Values from experiment

Experiments find that Sn (purity at least 99.9%, 6 K) has a thermal conductivity of 76 W/(cm K).

Experiments find that Si (crystalline, 1500 K) has a thermal conductivity of 0.23 W/(cm K).

Experiment gives Al2O3 (specimen density and purity not shown, 1113.2 K) a thermal conductivity of 0.0586 W/(cm K).

Experiment gives Be3Al2Si6O18 (P6/mcc, beryl, golden beryl variety, along c, 411.1 K) a thermal conductivity of 0.039 W/(cm K).

Experiments find that Gd (polycrystal, provisional value, 298.2 K) has a thermal conductivity of 0.105 W/(cm K).

Experiments find that Al2O3 (sapphire, 1273 K) has a thermal conductivity of 0.1 W/(cm K).

Experiments find that C (Fd-3m, diamond, type IIA, 298 K) has a thermal conductivity of 26 W/(cm K).

Experiments find that C (Fd-3m, diamond, highest value, 83 K) has a thermal conductivity of 120 W/(cm K).

Experiments find that Y3Al5O12 (Ia-3d, garnet, doped with 1% Nd, 300 K) has a thermal conductivity of 0.13 W/(cm K).

Experiment gives C (Fd-3m, diamond, CVD diamond, 473 K) a thermal conductivity of 11 W/(cm K).

Experiments find that Al2O3 (ruby, Cr-doped (ruby), along c, 300 K) has a thermal conductivity of 0.35 W/(cm K).

Experiment gives BeO (hexagonal, averaged over crystal directions, 810 K) a thermal conductivity of 0.7 W/(cm K).

Experiments find that LaB6 (polycrystal, fused sample, approximate, 1300 K) has a thermal conductivity of 0.84 W/(cm K).

Experiments find that CaCO3 (at 273 or 293 K, in the basal plane) has a thermal conductivity of 0.046 W/(cm K).

Experiments find that TiO2 (973 K) has a thermal conductivity of 0.03 W/(cm K).

Experiment gives GaP (cubic, 300 K) a thermal conductivity of 0.77 W/(cm K).

Experiments find that Be3Al2Si6O18 (P6/mcc, beryl, aquamarine variety, in the basal plane, 407.6 K) has a thermal conductivity of 0.0439 W/(cm K).

Experiment gives In0.12Ga0.88As (polycrystal, undoped or lightly doped, 298 K) a thermal conductivity of 0.082 W/(cm K).

Experiment gives C (Fd-3m, film, diamond, microwave CVD, grown with 0.1% methane) a thermal conductivity of 10 W/(cm K).

Experiment gives PbTe a thermal conductivity of 0.017 W/(cm K).

Experiment gives Pt0.7472Ir0.2528 a thermal conductivity of 0.16 W/(cm K).

Experiments find that Mo has a thermal conductivity of 1.424 W/(cm K).

Experiment gives Cu (fcc, 573 K) a thermal conductivity of 3.77 W/(cm K).

Experiments find that PuC (Fm-3m, NaCl type, 473 K) has a thermal conductivity of 0.11 W/(cm K).

Experiments find that Ni (973 K) has a thermal conductivity of 0.72 W/(cm K).

Experiments find that Bi2Te3 (lattice part, doped, 300 K) has a thermal conductivity of 0.016 W/(cm K).

Experiments find that MgAl7O11.5 (spinel, 300.67 K) has a thermal conductivity of 0.133 W/(cm K).

Experiment gives GaAs (impure, 300 K) a thermal conductivity of 0.44 W/(cm K).

Experiment gives Hf (polycrystal, hcp, annealed iodide-process metal) a thermal conductivity of 0.223 W/(cm K).

Experiments find that KCl (77 K) has a thermal conductivity of 0.325 W/(cm K).

Experiments find that GaAs (300 K) has a thermal conductivity of 0.54 W/(cm K).

Experiments find that CeO2 (ceramic, sintered, about 6.87 g/cm3, 0.2 wt% Zr, 0.1 wt% Ca, 1292.1 K) has a thermal conductivity of 0.017 W/(cm K).